Experimental results

formula	heat of fusion (lab-measured) [kJ/mol]
Cu	13
Pb (Fm-3m, fcc)	4.8